Values from experiment

Ti3GeC2 (312 MAX phase, along a) by measurement -> linear thermal expansion coefficient 8.1 10⁻⁶/K
U (α, along a) by measurement -> linear thermal expansion coefficient 23 10⁻⁶/K